Measured properties

composition	transition pressure (measured) [GPa]
Na (to fcc, 300 K)	67
Ho2O3 (C-type cubic, to B-type monoclinic)	8.9
InAs (Fm-3m, NaCl, to Cmcm or Cmcm-like structure)	9
BeSe (to NiAs structure, approximate)	56
CuF2 (P21/c, powder, rutile-type P21/c, to fluorite-like Pbca structure, on compression, approximate)	9
Cd0.52Zn0.48Te (F-43m, zincblende, to rock-salt (B1) structure)	6.7
GaN (P63mc, wurtzite, to NaCl structure, onset on loading)	37
AgNO3 (between modifications I and II, 330 K)	0.8826
Se (to Se-IV, 300 K)	35
AlN (P63mc, wurtzite, to rock-salt (NaCl), on loading)	22.9
P (As-type rhombohedral, to simple cubic structure, approximate, 298 K)	10
Fe (bcc, to hcp; average of hcp-in on loading and bcc-in on unloading, 423 K)	13.1
As2O3 (claudetite II, high-pressure modification, first-order, to β-As2O3 (P2_1), He medium)	11
Fe2SiO4 (α (olivine), to γ (spinel), 1073 K)	4.8
NaZr2(PO4)3 (first transition, to R3 structure)	5
S (to metallic phase, 298 K)	90
Se (trigonal, to metallic state)	12
NH4HSO4 (between modifications III and IV, 454 K)	0.5423
ZnO (P63mc, wurtzite, to rock salt)	9
Ga (to Ga-IV, 300 K)	120
O (α, to δ phase, low temperature, approximate)	3
SiO2 (stishovite, to orthorhombic CaCl2 structure, approximate, in situ)	50
KCl (high-pressure phase, back to low-pressure phase, on decompression, hydrostatic)	1.66
Mn2SiO4 (olivine, decomposes to MnSiO3 garnet plus MnO, approximate, 1273 K)	14